Reported measurements

formula	monoclinic angle β (experimental) [°]
Eu2W3O12 (defect scheelite, Eu2W3O12 type)	109.63
Ag2MnSnS4 (monoclinic)	129.15
OsSbS (arsenopyrite type, 298 K)	111.7
Pb5S2I6	98.7